| Material | Gap (eV) |
|---|---|
| bismuth stannate | 2.75 |
| KInSn2S6 | 2.17 |